Laboratory data

Al (1s, relative to Fermi level, for Al) was studied experimentally, and its core-level binding energy equals 1559 eV.

Hf0.37Ti0.75O2 (film, 1s, component assigned to Ti-O, PEALD film with C and Cl residue, for O, 298 K) was studied experimentally, and its core-level binding energy equals 530.05 eV.

As measured, YMnO3 (P63cm, film, hexagonal, 2p3/2, oxygen-deficient film (O/Mn about 2.8), for Mn, 298 K) is found to have a core-level binding energy of 642 eV.

La2O3 (3d5/2, for La) was studied experimentally, and its core-level binding energy equals 834.4 eV.

As measured, S3N2O2 (film, 2p, S(1) central site bonded to two N, for S) is found to have a core-level binding energy of 162.6 eV.

SiO2 (quartz, 2p, C 1s at 285.0 eV, under organosilane monolayer and urease, for Si) was studied experimentally, and its core-level binding energy equals 103.5 eV.

Pt (4p3/2, for Pt) was studied experimentally, and its core-level binding energy equals 519.2 eV.

As measured, TlFe2Se2 (4f5/2, for Tl, 100 K) is found to have a core-level binding energy of 122.6 eV.

Cu2ZnSnS4 (powder, 2p1/2, ball-milled powder, for Cu) was studied experimentally, and its core-level binding energy equals 951.4 eV.

As measured, Fe0.89S (pyrrhotite, 2p3/2, for S) is found to have a core-level binding energy of 161.1 eV.

Fe0.35Co0.35Ge0.30 (amorphous, film, 2p3/2, Co0 component, for Co) was studied experimentally, and its core-level binding energy equals 778.2 eV.

As measured, Co2O3 (Co 2p3/2, for Co) is found to have a core-level binding energy of 779.8 eV.

PbS (Fm-3m, film, rock-salt, 2p3/2, for S) was studied experimentally, and its core-level binding energy equals 160.5 eV.

As measured, Nb (3d5/2, for Nb) is found to have a core-level binding energy of 202.4 eV.

TiO2 (O 1s, hydrogen-treated nanorod array, for O) was studied experimentally, and its core-level binding energy equals 530 eV.

HgS (4f7/2, ref Fermi level, for Hg) was studied experimentally, and its core-level binding energy equals 100.55 eV.

Mn2O3 (α, 2p3/2, for Mn) was studied experimentally, and its core-level binding energy equals 641.9 eV.

As measured, C60 (film, fullerene, C 1s, neat film on gold, for C) is found to have a core-level binding energy of 284.7 eV.

BaO (powder, 3d5/2, for Ba) was studied experimentally, and its core-level binding energy equals 779.3 eV.

As measured, Te (3d3/2, surface partly oxidised by air, for Te) is found to have a core-level binding energy of 582 eV.

PbCl2 (4f7/2, for Pb) was studied experimentally, and its core-level binding energy equals 138.9 eV.

Hf0.37Ti0.75O2 (film, 4f5/2, PEALD film with C and Cl residue, for Hf, 298 K) was studied experimentally, and its core-level binding energy equals 19.14 eV.

CuSe (2p3/2, for Cu) was studied experimentally, and its core-level binding energy equals 932.4 eV.

Ni (2p3/2, bulk metal, for Ni) was studied experimentally, and its core-level binding energy equals 852.9 eV.